Values from experiment

Task: give the experimental result for HgCa2Ba2Cu3O8 (nominal oxygen content, optimum Tc).
Answer: superconducting temperature 133 K